Experimental results

As measured, KBH4 (F-43m, at 589 nm, cubic) is found to have a refractive index of 1.494. InAs (long-wavelength limit, n infinity) was studied experimentally, and its refractive index equals 3.5. As measured, LiCl (Fm-3m, at 589 nm, NaCl type, 291 K) is found to have a refractive index of 1.662. ZnGeP2 (at 12000 nm, along c, 300 K) was studied experimentally, and its refractive index equals 3.0949. As measured, MoSi2 (I4/mmm, at 1239.8 nm, C11b, in the basal plane) is found to have a refractive index of 4.778. As measured, AlSb (at 780 nm, p-type, 300 K) is found to have a refractive index of 3.4. As measured, InAs (F-43m, sphalerite, average between LO phonon and gap (n infinity), 298 K) is found to have a refractive index of 3.5. As measured, GeO2 (at 589 nm, quartz, greatest principal value) is found to have a refractive index of 1.724. As measured, TiN0.8C0.2 (at 600 nm) is found to have a refractive index of 1.25. LiF (at 589 nm, Cr-doped, yellow) was studied experimentally, and its refractive index equals 1.392. (NH4)4CdCl6 (R-3m, at 589 nm, in the basal plane) was studied experimentally, and its refractive index equals 1.6038. As measured, NaNO3 (at 589 nm, nitratite, in the basal plane) is found to have a refractive index of 1.587.